SiO2 (amorphous, listed as quartz, values of fused quartz) | measured | linear thermal expansion coefficient 0.4 10⁻⁶/K
ZrSiO4 (ceramic, zircon, 298 to 573 K) | measured | linear thermal expansion coefficient 4.3 10⁻⁶/K
Sr(Fe0.5Ta0.5)O3 | measured | linear thermal expansion coefficient 10.99 10⁻⁶/K
TiB2 (particles or whiskers) | measured | linear thermal expansion coefficient 8.1 10⁻⁶/K
Re (P63/mmc, hcp, in the basal plane, 300 K) | measured | linear thermal expansion coefficient 6.1 10⁻⁶/K
W (1273 K) | measured | linear thermal expansion coefficient 5.8 10⁻⁶/K
Si3N4 (ceramic, α) | measured | linear thermal expansion coefficient 2.5 10⁻⁶/K
SiO2 (P42/mnm, stishovite, along c, 291 to 773 K) | measured | linear thermal expansion coefficient 2.7 10⁻⁶/K
Ag2Al (hexagonal, along c, 298 K) | measured | linear thermal expansion coefficient 21 10⁻⁶/K
Al0.73Sc0.27N (film, SiN-capped film on Mo/AlN/Si, on cooling after 1100 C anneal, along c, 303 to 1373 K) | measured | linear thermal expansion coefficient 6 10⁻⁶/K
TaN (along a, 93 to 300 K) | measured | linear thermal expansion coefficient 2.95 10⁻⁶/K
Fe (chemically pure, 273 to 773 K) | measured | linear thermal expansion coefficient 14 10⁻⁶/K
NaF (Fm-3m, NaCl structure, 100 K) | measured | linear thermal expansion coefficient 15.4 10⁻⁶/K
Ni (99.94% pure, mean over range, 298 to 373 K) | measured | linear thermal expansion coefficient 13.3 10⁻⁶/K
Nd (673 K) | measured | linear thermal expansion coefficient 8.3 10⁻⁶/K
Ba(Fe0.5Ta0.5)O3 | measured | linear thermal expansion coefficient 13.19 10⁻⁶/K
Si (amorphous, film, hydrogenated (a-Si:H), PECVD) | measured | linear thermal expansion coefficient 3 10⁻⁶/K
SrO (Fm-3m, NaCl type, mean coefficient on heating, labelled alpha-1000) | measured | linear thermal expansion coefficient 13.7 10⁻⁶/K
Mg2Si2O6 (protoenstatite, mean above 1087 °C, along a) | measured | linear thermal expansion coefficient 24.8 10⁻⁶/K
Ir (273 to 373 K) | measured | linear thermal expansion coefficient 6.66 10⁻⁶/K
NaCl (283 K) | measured | linear thermal expansion coefficient 39.5 10⁻⁶/K
TiO2 (I41/amd, anatase, along a, 298 K) | measured | linear thermal expansion coefficient 4.1 10⁻⁶/K
CaF2 (900 K) | measured | linear thermal expansion coefficient 36.6 10⁻⁶/K
Fe (α, bcc, 273 to 373 K) | measured | linear thermal expansion coefficient 12 10⁻⁶/K